Values from experiment

composition	magnetic order (experimental)
SrRu0.7Ti0.3O3 (polycrystal)	ferromagnetic
BiFeO3 (G-type canted, incommensurate spin modulation of 62 nm)	antiferromagnetic
Fe68.5Ni31.5 (fcc)	ferromagnetic
Cr (distorted spiral, period about 14 unit cells)	antiferromagnetic
La2CuO4 (T, undoped parent compound, collinear Cu spins)	antiferromagnetic
MnFe2O4 (cubic ferrite)	ferrimagnetic
NiMn (ordered compound)	antiferromagnetic
LaFeAsO (stripe-type, Fe moments in ab-plane)	antiferromagnetic
Fe0.65Ni0.35 (cubic)	ferromagnetic
Mn3Ir (noncollinear)	antiferromagnetic
NiFe2O4 (bulk)	ferrimagnetic
ErBa2Cu3O7 (rare-earth sublattice, superconducting, slightly oxygen-deficient)	antiferromagnetic
MnS (fcc)	antiferromagnetic
Tm2Fe3Si5 (P4/mnc, Sc2Fe3Si5 type)	antiferromagnetic
ZnFe2O4 (normal spinel)	antiferromagnetic
PuSb (Fm-3m, rock-salt, 10 K)	ferromagnetic
Ba4Zn2Fe36O60 (U-type hexaferrite)	ferrimagnetic
CoPd3	ferromagnetic
Cr (sinusoidal)	antiferromagnetic
EuVO3 (orthorhombic, canted)	antiferromagnetic
Nd1.1Fe4B4 (only Nd sublattice orders)	ferromagnetic
ZnMn2Se4 (Fd-3m, spinel)	antiferromagnetic
CoGeO3 (C2/c, monoclinic)	antiferromagnetic
BiCr0.4Ga0.6O3 (R3c, R3c perovskite, with weak ferromagnetism)	antiferromagnetic
Fe1.25Ti0.75O3 (ilmenohematite)	ferrimagnetic
PuC (NaCl type, type I)	antiferromagnetic
PrB6 (cubic)	antiferromagnetic
LaMnAsO (P4/nmm, ZrCuSiAs type, checkerboard type)	antiferromagnetic
Fe2SiO4 (Pnma, fayalite, collinear on M2, canted on M1)	antiferromagnetic
NpCo2Si2 (tetragonal)	antiferromagnetic
YbFe6Ge6	antiferromagnetic
Zn0.985Co0.015O (film, PLD film)	ferromagnetic